Measured properties

formula & method & linear thermal expansion coefficient [10⁻⁶/K] \\
\hline
LiF (Fm-3m, 300 K) & experiment & 34.4 \\